Reported measurements

FeSn (relative to Fe metal, for Fe, 295 K) was studied experimentally, and its isomer shift equals 0.41 mm/s.
As measured, Lu2Fe14B (4e site, vs 57Co in Pd source, for Fe, 298 K) is found to have an isomer shift of -0.28 mm/s.
Mg1.34Fe0.66SiO4 (Pnma, olivine, Fe2+ at M2 site, relative to room-temperature alpha-Fe; lunar olivine, for Fe, 542 K) was studied experimentally, and its isomer shift equals 0.902 mm/s.
Ti0.998Fe0.002 (α_m (martensite), relative to α-Fe; 0.25 wt% Fe, quenched from 1000 °C, for Fe, 298 K) was studied experimentally, and its isomer shift equals -0.01 mm/s.
Al64Cu23Fe13 (polycrystal, icosahedral quasicrystal, relative to alpha-Fe at room temperature; mean of distribution; annealed at 700 C, for Fe, 298 K) was studied experimentally, and its isomer shift equals 0.23 mm/s.
FeOOH (akaganeite, relative to alpha-Fe, for Fe, 297 K) was studied experimentally, and its isomer shift equals 0.37 mm/s.
Fe3(PO4)2(H2O)8 (vivianite, vs room-temperature alpha-Fe; Fe2+ at M1; second natural sample, partly oxidised, for Fe, 298 K) was studied experimentally, and its isomer shift equals 1.19 mm/s.
As measured, KAuF4 (relative to 197Pt/Pt source, for Au, 4.2 K) is found to have an isomer shift of -0.04 mm/s.
As measured, Fe2P2O7 (powder, against alpha-Fe; Fe2+ site 2 (27% area), for Fe, 295 K) is found to have an isomer shift of 1.2 mm/s.
As measured, Fe0.34Co0.52V0.14 (fcc (γ), relative to Co57 in Pd source; splat-cooled; single Lorentzian fit, for Fe, 150 K) is found to have an isomer shift of -0.193 mm/s.
As measured, NpF6 (237Np, against NpAl2, for Np, 4.2 K) is found to have an isomer shift of -64 mm/s.
As measured, USn3 (powder, against BaSnO3 at room temperature; 235U-containing sample, unirradiated, for Sn, 78 K) is found to have an isomer shift of 2.44 mm/s.
As measured, CuFe2S3 (cubanite, relative to metallic iron, for Fe, 300 K) is found to have an isomer shift of 0.4 mm/s.
FeCoF5(H2O)2 (relative to metallic Fe, for Fe, 293 K) was studied experimentally, and its isomer shift equals 0.48 mm/s.
As measured, YbCl3(H2O)6 (174Yb 76.46 keV, against Yb metal source at 4.2 K, for Yb, 4.2 K) is found to have an isomer shift of 0.12 mm/s.
As measured, InSb (against CaSnO3 (121Sb), for Sb, 80 K) is found to have an isomer shift of -8.65 mm/s.
(NH4)2TeCl6 (relative to ZnTe, 125I(Cu) source, for Te, 78 to 80 K) was studied experimentally, and its isomer shift equals 1.77 mm/s.
As measured, KICl4 (127I, relative to I in ZnTe, for I, 4.2 K) is found to have an isomer shift of -1.4 mm/s.
As measured, Mn3(Fe(CN)6)2 (relative to iron metal, for Fe, 300 K) is found to have an isomer shift of -0.147 mm/s.
As measured, K2NiF4 (61Ni, relative to 15% Cr/Ni alloy, for Ni, 80 K) is found to have an isomer shift of 0.13 mm/s.
Fe2SiO4 (Fd-3m, γ, spinel, against Fe metal; octahedral Fe2+; quenched from 8 GPa, for Fe, 298 K) was studied experimentally, and its isomer shift equals 1.09 mm/s.
As measured, Fe3O4 (Fd-3m, powder, magnetite, against α-Fe at 298 K; site B, possibly non-stoichiometric, for Fe, 298 K) is found to have an isomer shift of 0.67 mm/s.
Fe0.89S (pyrrhotite, centre shift vs Fe, octahedral Fe2+, 23% component, for Fe, 285 K) was studied experimentally, and its isomer shift equals 0.67 mm/s.
FeF3 (amorphous, film, relative to metallic iron at 300 K, for Fe, 4.2 K) was studied experimentally, and its isomer shift equals 0.58 mm/s.
Tm (relative to YbAl2; 170Yb in Tm host, for Yb) was studied experimentally, and its isomer shift equals 0.12 mm/s.
As measured, EuF3 (powder, vs EuF3; sample prepared with NH4HF2, for Eu, 298 K) is found to have an isomer shift of 0.007 mm/s.
As measured, Y(SrBa)Cu2.49Fe0.01(BO3)0.50O5.50 (P4/mmm, polycrystal, vs metallic Fe at RT; species A, fourfold planar Cu(1) site, for Fe, 298 K) is found to have an isomer shift of 0.096 mm/s.
As measured, CsAu (Pm-3m, CsCl type, relative to 197Pt in Pt foil source, for Au, 4.2 K) is found to have an isomer shift of 7 mm/s.
Sn (β, relative to BaSnO3, 4a site, for Sn, 298 K) was studied experimentally, and its isomer shift equals 2.56 mm/s.
As measured, Fe2GeO4 (relative to stainless steel, second-order Doppler shift included, for Fe) is found to have an isomer shift of 1.2 mm/s.
FeTiO3 (R-3, ilmenite, against metallic iron at room temperature; ilmenite in lunar rock, for Fe, 295 K) was studied experimentally, and its isomer shift equals 1.08 mm/s.
ZnS (P63mc, wurtzite, 1-5% Fe impurity, doublet, relative to metallic iron, for Fe, 4.2 K) was studied experimentally, and its isomer shift equals 0.69 mm/s.